Reported measurements

According to lab measurements, In0.1Ga0.9N (film, 6e+17 carriers per cm³, n-type, Ir/Au bilayer contact, annealed at 400 C, with Ir) has a Schottky barrier for electrons of 0.74 eV. According to lab measurements, GaAs (film, 1e+16 carriers per cm³, n-type, polycrystalline film, after 20 min anneal at 325 C, interface reacted, with Au) has a Schottky barrier for electrons of 0.67 eV. In the laboratory, Si (5e+16 carriers per cm³, n-type, sputter cleaned before Nb deposition, with Nb) shows a Schottky barrier for electrons of 0.46 eV. In the laboratory, Si (n-type, low doping, no interlayer, with Ti) shows a Schottky barrier for electrons of 0.47 eV. In the laboratory, Ga2O3 (C2/m, (010) face, β, unetched surface, Schottky diode, with Pt) shows a Schottky barrier for electrons of 1.49 eV. In the laboratory, GaAs (n-type; average where reported values spread, with Cr, 300 K) shows a Schottky barrier for electrons of 0.82 eV. According to lab measurements, GaP (chemically prepared surface, with Mg, 298 K) has a Schottky barrier for electrons of 1.09 eV. In the laboratory, GaAs (n-type, with Au) shows a Schottky barrier for electrons of 0.74 eV. In the laboratory, MoO3 (film, oxide or sulphide film on metal contact, with Mo) shows a Schottky barrier for electrons of 0.19 eV. In the laboratory, SiC (6H, 300 K value of linear temperature fit, with Co, 300 K) shows a Schottky barrier for electrons of 0.97 eV. According to lab measurements, Si ((100) face, n-type, with IrSi) has a Schottky barrier for electrons of 0.93 eV. According to lab measurements, GaN (n-type, thinnest Au film (28 nm), with Au) has a Schottky barrier for electrons of 0.78 eV.